Reported measurements

formula & method & unit cell \\
\hline
Mn (δ, body-centered cubic, high-temperature phase) & experiment & a = 3.09 Å \\
Ba4LaGe3SbSe13 (monoclinic) & experiment & a = 16.333 Å, b = 12.511 Å, c = 13.032 Å \\
DyAl (DyAl type) & experiment & a = 5.8 Å, b = 11.4 Å, c = 5.62 Å \\
Ti (polycrystal, substrate blasted with 50 um grit and acid etched, under coating) & experiment & a = 2.949 Å, c = 4.691 Å \\
NdRu4As12 (Im-3, filled skutterudite) & experiment & a = 8.494 Å \\
Al1.81O2.43N0.19 (Fd-3m, spinel (gamma-AlON)) & experiment & a = 7.932 Å \\
TmMnO3 (GdFeO3 type, Pbnm setting) & experiment & a = 5.231 Å, b = 5.816 Å, c = 7.322 Å \\
La32.66Mn11S60 (monoclinic) & experiment & a = 16.65 Å, b = 10.906 Å, c = 14.082 Å \\
Se (P3121, grey hexagonal) & experiment & a = 4.366 Å, c = 4.959 Å \\
Sm3Rh4Sn13 (La3Rh4Sn13 type) & experiment & a = 9.656 Å \\
AuZn (Pm-3m, CsCl type) & experiment & a = 3.157 Å \\
Y0.25La0.75TiO3 (orthorhombic perovskite) & experiment & a = 5.57 Å, b = 5.633 Å, c = 7.864 Å \\
MgCr2O4 (Fd-3m, spinel) & experiment & a = 8.321 Å \\
Mg2Ba (P63/mmc, C14) & experiment & a = 6.636 Å, c = 10.655 Å \\
CaI2 (P-3m1, CdI2 type) & experiment & c = 6.976 Å \\
Ni3Sn (LT) & experiment & c = 4.249 Å \\
XeF2 (solid) & experiment & c = 6.99 Å \\
FeRh (Pm-3m, CsCl type) & experiment & a = 2.983 Å \\
Ce (Fm-3m, fcc, 298 K) & experiment & a = 5.15 Å \\
Pb5Sn3Sb2S14 (franckeite) & experiment & a = 46.85 Å, b = 11.62 Å, c = 17.28 Å \\
CuYbPbSe3 (orthorhombic) & experiment & b = 4.029 Å \\
CdO (Fm-3m, NaCl structure, 298 K) & experiment & a = 4.694 Å \\
Nd12Ga4Sb23 (orthorhombic) & experiment & a = 4.268 Å, b = 19.308 Å, c = 26.425 Å \\
BaCl2(H2O) & experiment & a = 4.51 Å, b = 9.02 Å \\
NaF (Fm-3m, halite structure) & experiment & a = 4.628 Å \\
K0.17MoP2O7 (I41/a) & experiment & a = 21.278 Å, c = 4.921 Å \\
Ge (Fd-3m, diamond (A4)) & experiment & a = 5.648 Å \\
TiCr2 (face-centred cubic, low-temperature form) & experiment & a = 6.94 Å \\
Au0.79Ge0.21 (P63/mmc, hcp, metastable, quenched from the liquid) & experiment & a = 2.87 Å, c = 4.73 Å \\
UO2 (ceramic, undoped pellet, from (311) reflection) & experiment & a = 5.472 Å \\
Mg6Fe2(OH)16CO3(H2O)4 (pyroaurite, trigonal) & experiment & a = 6.19 Å, c = 46.54 Å \\
USi (B27) & experiment & a = 7.585 Å, b = 3.903 Å \\